Measured properties

KCl0.618Br0.382 (Fm-3m, rock salt, Hill average from single-crystal constants, 298 K) | experimental | Poisson's ratio 0.28
CaWO4 (tetragonal, Hill average of measured adiabatic single-crystal elastic constants, 295 K) | experimental | Poisson's ratio 0.293
SiC (ceramic, hot-pressed, grade SiC-N) | experimental | Poisson's ratio 0.171
Ag (isotropic aggregate, 293 K) | experimental | Poisson's ratio 0.367
Si (298 K) | experimental | Poisson's ratio 0.28
Sc (hcp) | experimental | Poisson's ratio 0.279
Pb (298 K) | experimental | Poisson's ratio 0.41
CaTiO3 (perovskite) | experimental | Poisson's ratio 0.25
ReO3 (cubic, Hill average from single-crystal elastic constants, 354 K) | experimental | Poisson's ratio 0.31
SiC (chemical vapour deposited) | experimental | Poisson's ratio 0.2
ZrB2 (ceramic, fully dense single-phase, approximate) | experimental | Poisson's ratio 0.12
Al (approximate, includes dilute alloys, 298 K) | experimental | Poisson's ratio 0.35
SrSO4 (celestite) | experimental | Poisson's ratio 0.38
Dy (hcp) | experimental | Poisson's ratio 0.238
MgO (Fm-3m, rock salt, Hill average from single-crystal constants, 300 K) | experimental | Poisson's ratio 0.183
Ta (body-centered cubic) | experimental | Poisson's ratio 0.35